compound, source, shear modulus [GPa]
"Fe (Im-3m, bcc, along [111], 298 K)", experimental, 59